- HfC (298 K): Seebeck coefficient (experimental) -12.5 μV/K
- Cd (300 K): Seebeck coefficient (experimental) 2.6 μV/K